Reported measurements

formula	Young's modulus (measured) [GPa]
C (amorphous, film, amorphous diamond-like carbon)	759
TiBe12 (polycrystal, 99.1% dense, 1533 K)	48.25
Si3N4 (P63/m, ceramic, β, material C, hardness 14.5 GPa)	315
Fe78B10Si12 (amorphous)	117.68
BN (h-BN, 2D few-layer sheet, in the basal plane)	865
ThO2 (ceramic, cold-pressed and sintered, 298 K)	239
Mn (α-Mn)	191
Ti85Si15 (amorphous)	90
GaAs (along [001], 300 K)	85.3
Ti (high-purity iodide refined)	107
Ti0.752V0.248 (β, approximate value, Ti-26V mass%)	72
GaAs (derived from single-crystal elastic constants, along [100])	85.3